Reported measurements

By experiment, one obtains for Si (crystalline, 294 K) a heat capacity of 20 J/(mol K).
By experiment, one obtains for SiO2 (quartz, clear quartz, 285 to 373 K) a heat capacity of 47 J/(mol K).
By experiment, one obtains for HgCl2 (from polynomial fit to data, 298.15 K) a heat capacity of 74 J/(mol K).
Measurements on Zn(NO3)2(H2O)6 (303 K) yield a heat capacity of 397 J/(mol K).
By experiment, one obtains for Ga (298 K) a heat capacity of 27 J/(mol K).
By experiment, one obtains for SiC a heat capacity of 32 J/(mol K).
By experiment, one obtains for TaC0.88 (ordered, ordered carbon vacancies, 300 K) a heat capacity of 36 J/(mol K).
Measurements on SnS (Pnma, B29, 298.15 K) yield a heat capacity of 49 J/(mol K).
By experiment, one obtains for Ag2O (298 K) a heat capacity of 66 J/(mol K).
By experiment, one obtains for FeF2 (298 K) a heat capacity of 68 J/(mol K).
By experiment, one obtains for Al2Se3 (Cc, monoclinic, 298.15 K) a heat capacity of 118 J/(mol K).
By experiment, one obtains for Sn (on cooling, 323 K) a heat capacity of 27 J/(mol K).
By experiment, one obtains for HgS (323 K) a heat capacity of 51 J/(mol K).
Measurements on Cu0.7Zn0.3 (273 K) yield a heat capacity of 25 J/(mol K).
Measurements on Pd yield a heat capacity of 25 J/(mol K).
By experiment, one obtains for Ti (P63/mmc, α (hcp)) a heat capacity of 24 J/(mol K).
By experiment, one obtains for Fe2O3 (haematite) a heat capacity of 104 J/(mol K).
Measurements on Na2UO4 (α, 298 K) yield a heat capacity of 147 J/(mol K).
By experiment, one obtains for Mn (γ, 298 K) a heat capacity of 28 J/(mol K).
Measurements on Be (300 K) yield a heat capacity of 17 J/(mol K).
By experiment, one obtains for Al (labelled c_v) a heat capacity of 24 J/(mol K).
By experiment, one obtains for Ca(NO3)2(H2O)3 (298 K) a heat capacity of 267 J/(mol K).
Measurements on Mn (β, 298 K) yield a heat capacity of 26 J/(mol K).
Measurements on Cr3C2 (orthorhombic) yield a heat capacity of 96 J/(mol K).
Measurements on Zn (hot-rolled, 298 K) yield a heat capacity of 26 J/(mol K).
Measurements on Y2O3 (Ia-3) yield a heat capacity of 103 J/(mol K).
By experiment, one obtains for Cr5Si3 (298.15 K) a heat capacity of 184 J/(mol K).
By experiment, one obtains for S (orthorhombic, mean over temperature range, 290 to 318 K) a heat capacity of 22 J/(mol K).
Measurements on Pt (Fm-3m, fcc, 293 K) yield a heat capacity of 26 J/(mol K).
By experiment, one obtains for Sn (historical 1819 measurement) a heat capacity of 26 J/(mol K).
By experiment, one obtains for AlAs (298.15 K) a heat capacity of 46 J/(mol K).
Measurements on CuMg2 (mean over 17-100 C, 290 to 373 K) yield a heat capacity of 74 J/(mol K).